Values from experiment

formula	Curie-Weiss temperature (measured) [K]
CeCd3 (BiLi3 type)	-52
Ce3PdIn11 (P4/mmm, in the basal plane)	-49